As measured, Sr2MgMoO6 (powder, monoclinic double perovskite, oxygen content 6-delta, delta not stated; long axis is b, 298 K) is found to have a unit cell of a = 5.594 Å, b = 7.898 Å, c = 5.589 Å.
As measured, Ca2.4Sr0.6Co4O9 (powder, misfit-layered cobaltite, oxygen content 9+delta) is found to have a unit cell of a = 4.852 Å, c = 10.899 Å.
As measured, B5H11 (monoclinic) is found to have a unit cell of a = 6.76 Å, b = 8.51 Å, c = 10.14 Å.
CaIn2P2 (hexagonal, 90 K) was studied experimentally, and its unit cell equals a = 4.022 Å, c = 17.408 Å.
ZnSm2S4 (I-43d, Th3P4 type) was studied experimentally, and its unit cell equals a = 8.56 Å.
Pb9Sb8S21 (semseyite) was studied experimentally, and its unit cell equals c = 24.589 Å.
As measured, Tl (hexagonal) is found to have a unit cell of a = 3.457 Å, c = 5.525 Å.
As measured, Pb(In0.5Nb0.5)O3 is found to have a unit cell of a = 4.11 Å.
Ba2MnReO6 (Fm-3m, rock-salt-ordered double perovskite) was studied experimentally, and its unit cell equals a = 8.187 Å.
As measured, Ag1.25Al11O17.125 (P63/mmc, β-alumina, ion-exchanged) is found to have a unit cell of c = 22.488 Å.
As measured, CePO4 (monazite) is found to have a unit cell of a = 6.8 Å, b = 7.02 Å, c = 6.47 Å.
TiSe2 was studied experimentally, and its unit cell equals a = 3.528 Å, c = 6.003 Å.
As measured, SrFeO2.80 (perovskite) is found to have a unit cell of a = 3.85 Å, c = 3.87 Å.
As measured, UO2(OH)2 (β, 294 K) is found to have a unit cell of a = 5.644 Å, b = 6.287 Å, c = 9.937 Å.
Tb0.6Dy0.4Al2 was studied experimentally, and its unit cell equals a = 7.85 Å.
UNi2Si2 (I4/mmm, ThCr2Si2 type) was studied experimentally, and its unit cell equals a = 3.958 Å, c = 9.514 Å.